Experimental results

Researchers measured CdS (along c, 300 K) and found that its thermal conductivity is 20 W/(m K). Researchers measured Au (at 0 or 20 C) and found that its thermal conductivity is 305 W/(m K). When TiB2 (ceramic, hot-pressed at 1700 C, no additive, 673 K) is measured, the thermal conductivity is 67.2 W/(m K). When Ta (superconducting state, typical, depends on purity, 0.6 K) is measured, the thermal conductivity is 3 W/(m K). Researchers measured Rh (173 K) and found that its thermal conductivity is 162.6 W/(m K). Researchers measured SiC (ceramic, α, pressureless-sintered dense commercial ceramic) and found that its thermal conductivity is 125 W/(m K). Researchers measured Tm (along a, 298 K) and found that its thermal conductivity is 14.1 W/(m K). When Bi2Te3 (film, 0.3 at% Ni-doped, electrodeposited, fine-grained) is measured, the thermal conductivity is 0.8 W/(m K). When Co (highest-purity specimen, 500 K) is measured, the thermal conductivity is 70 W/(m K). When Mo (1473 K) is measured, the thermal conductivity is 93.7 W/(m K). Researchers measured In0.25Co4Sb12 (filled skutterudite, 298 K) and found that its thermal conductivity is 2.6 W/(m K). Researchers measured Cr (298 K) and found that its thermal conductivity is 95.912 W/(m K).